formula	unit cell (measured)
K0.5La0.5WO4 (I41/a, scheelite)	a = 5.443 Å, c = 12.03 Å
Se (monoclinic)	a = 9.054 Å, b = 9.083 Å, c = 11.6 Å
Na3Au(S2O3)2(H2O)2 (monoclinic)	a = 18.22 Å, b = 11.37 Å, c = 5.46 Å
NbSi2 (hexagonal)	c = 6.59 Å
YBa2Cu3O6.91	c = 11.7 Å
Cu2CdGeSe4 (I-42m, α, stannite type)	a = 5.747 Å
Cu0.9223Ti0.0777 (Fm-3m, A1 (fcc))	a = 3.642 Å
KCuCl3 (monoclinic)	a = 4.029 Å, b = 13.785 Å, c = 8.736 Å